{"formula": "Cu0.766Ni0.234 (298 K)", "source": "lab-measured", "resistivity [μΩ cm]": 30}
{"formula": "Mo13Ge23", "source": "lab-measured", "resistivity [μΩ cm]": 101.7}
{"formula": "Cu", "source": "lab-measured", "resistivity [μΩ cm]": 1.66}
{"formula": "Fe0.924Si0.076 (4 % Si taken as wt%, rounded value)", "source": "lab-measured", "resistivity [μΩ cm]": 60}
{"formula": "Ba (residual resistivity subtracted, 80 K)", "source": "lab-measured", "resistivity [μΩ cm]": 7.8}
{"formula": "Cr (bcc, 293 K)", "source": "lab-measured", "resistivity [μΩ cm]": 12.7}
{"formula": "Ba (polycrystal, 293 K)", "source": "lab-measured", "resistivity [μΩ cm]": 35.7}
{"formula": "Bi2Sr2CaCu2O8 (Bi-2212, annealed at 745 C in 0.04 mbar O2, 300 K)", "source": "lab-measured", "resistivity [μΩ cm]": 518}
{"formula": "Pb (residual resistivity subtracted, 200 K)", "source": "lab-measured", "resistivity [μΩ cm]": 13.9}
{"formula": "Cr2AlC (ceramic)", "source": "lab-measured", "resistivity [μΩ cm]": 71.4}
{"formula": "Cu0.89Al0.11 (293 K)", "source": "lab-measured", "resistivity [μΩ cm]": 11}
{"formula": "Hf (P63/mmc, hcp, 293 K)", "source": "lab-measured", "resistivity [μΩ cm]": 33.1}